Measured properties

## GaN (heavy holes, 300 K)
Experimental results
hole mass: 1.4 m_e

## AlSb (heavy holes)
Experimental results
hole mass: 0.9 m_e